Laboratory data

[measured] PbMoO4 (wulfenite, isotropic average, 298 K): shear modulus = 24 GPa
[measured] U (approximate value): shear modulus = 76 GPa
[measured] As2Se3 (amorphous): shear modulus = 8 GPa
[measured] SiO2 (low quartz): shear modulus = 44 GPa